Measured properties

Ge (thermal Grüneisen parameter) by measurement -> Grüneisen parameter 0.8
NaCl (Fm-3m, NaCl structure, 298 K) by measurement -> Grüneisen parameter 1.6